Values from experiment

GeO2 (high-temperature form, β-quartz type) was studied experimentally, and its melting point equals 1389 K.
NaTl (fcc) was studied experimentally, and its melting point equals 578 K.
As measured, VO2 (β) is found to have a melting point of 1818 K.
As measured, K2CO3 is found to have a melting point of 1163 K.